Values from experiment

Mn3Ir (cubic, noncollinear) | measured | magnetic order antiferromagnetic
Co (γ) | measured | magnetic order ferromagnetic
Fe (bcc) | measured | magnetic order ferromagnetic
Cr0.11Ti0.89O2 (film, anatase, as-grown insulating epitaxial film, at room temperature) | measured | magnetic order ferromagnetic
SmBa2Cu3O7 (oxygen content 7-x, x not stated; rare-earth moments) | measured | magnetic order antiferromagnetic
Tl2MnF5(H2O) (powder, collinear) | measured | magnetic order antiferromagnetic
CuFe0.99Ga0.01O2 (collinear up-up-down-down CM4 phase, 4.4 K) | measured | magnetic order antiferromagnetic
GdPdSn | measured | magnetic order antiferromagnetic
Ni2MnGa0.5Al0.5 (Pm-3m, B2, as-quenched) | measured | magnetic order antiferromagnetic
LaVO3 (P21/c, perovskite, C-type) | measured | magnetic order antiferromagnetic
Tb5Si3Ge (Pnma, orthorhombic Gd5Si4 type) | measured | magnetic order ferromagnetic
YCo3 | measured | magnetic order ferromagnetic
ErOOH (P21/m, monoclinic) | measured | magnetic order antiferromagnetic
SrRu0.5Ti0.5O3 (polycrystal) | measured | magnetic order ferromagnetic
AgF2 (weak ferromagnetism from spin canting) | measured | magnetic order antiferromagnetic
HoMnO3 (hexagonal, Mn3+ ordering below TN) | measured | magnetic order antiferromagnetic